composition & method & static permittivity \\
\hline
NaNbO3 (orthorhombic, along a, 298 K) & experiment & 76 \\
ZrTiO4 (ceramic, microwave frequency) & experiment & 42 \\